formula, source, resistivity [μΩ cm]
"Cu (drawn, 291 K)", experimental, 1.78
Mo (273 K), experimental, 5.03
"Zn (along a, 298 K)", experimental, 5.83
Tc, experimental, 23
Pt0.7303Ni0.2697, experimental, 29.8
"Pd0.47Cu0.53 (annealed and quenched, disordered)", experimental, 35
"Ti2AlN (polycrystal, MAX phase, conductivity of a pellet)", experimental, 35.002
"Pb (given as conductivity, 291 K)", experimental, 20.7
"Sb (residual resistivity subtracted, 295 K)", experimental, 41.3
Fe (α bcc), experimental, 8.17
"Ga (orthorhombic, along b, 273.15 K)", experimental, 7.16
"Au (electrical conductivity, interconnect wire)", experimental, 2.22
"Mo (bcc, 1773 K)", experimental, 43
"Cu (film, electrodeposited, no additive)", experimental, 1.7
"Fe0.65Ni0.35 (approximate, 36 wt% Ni)", experimental, 70
Cr5Si3 (293 K), experimental, 153
Al (78.2 K), experimental, 0.229
TaN (300 K), experimental, 198
"Ag0.597Pd0.403 (60 wt% Ag, 350 K)", experimental, 21.6
"Ru (hcp, 273 K)", experimental, 7.2
"Sn (I41/amd, β, in the basal plane, 293 K)", experimental, 9.9
Cu0.57Ni0.43 (80 K), experimental, 48
Au0.8294Pd0.1706 (400 K), experimental, 8.93
Au0.087Pd0.913 (100 K), experimental, 8.54
"Fe (pure, 293 K)", experimental, 9.7
"Fe0.229Ni0.771 (78 wt% Ni, annealed and quenched, 298 K)", experimental, 16
Tm, experimental, 66.7
Ni (273 K), experimental, 6.25
Ni0.8095Fe0.1595Mo0.0310, experimental, 65
HfC (fcc), experimental, 37
VB2 (293 K), experimental, 19
Pt0.8481Ir0.1519, experimental, 28.5